Reported measurements

- As4Se4 (monoclinic): monoclinic angle β (measured) 106.44 °
- Mg3(AsO4)2(H2O)8 (hoernesite): monoclinic angle β (measured) 104.9 °
- NaCr(SiO3)2 (diopside): monoclinic angle β (measured) 107.44 °
- Cu5Si2S7 (monoclinic): monoclinic angle β (measured) 92.38 °